When CaMgSi2O6 (diopside, 298 K) is measured, the volume thermal expansion coefficient is 30 10⁻⁶/K.
Researchers measured KMnO4 (mean over range, 79 to 195 K) and found that its volume thermal expansion coefficient is 170 10⁻⁶/K.
When Cu (100 K) is measured, the volume thermal expansion coefficient is 31.5 10⁻⁶/K.
When CdCl2 (R-3m, C19, 293 to 423 K) is measured, the volume thermal expansion coefficient is 73 10⁻⁶/K.
When Yb2W3O12 (Pbcn, orthorhombic, 323 to 973 K) is measured, the volume thermal expansion coefficient is -12.53 10⁻⁶/K.
Researchers measured KAlSi3O8 (K-feldspar, unit-cell expansion, mean over range, 297 to 1073 K) and found that its volume thermal expansion coefficient is 23 10⁻⁶/K.
When MgO (1073 K) is measured, the volume thermal expansion coefficient is 45 10⁻⁶/K.
Researchers measured Pb0.97Cd0.03TiO3 (tetragonal, average bulk (volume) coefficient, 298 to 743 K) and found that its volume thermal expansion coefficient is -21.6 10⁻⁶/K.
Researchers measured KAlSi3O8 (microline, 673 K) and found that its volume thermal expansion coefficient is 17 10⁻⁶/K.
Researchers measured W (1000 K) and found that its volume thermal expansion coefficient is 15 10⁻⁶/K.
When Cu is measured, the volume thermal expansion coefficient is 52.2 10⁻⁶/K.
Researchers measured CuCl (F-43m, zincblende, approximate, most negative value, 60 K) and found that its volume thermal expansion coefficient is -8 10⁻⁶/K.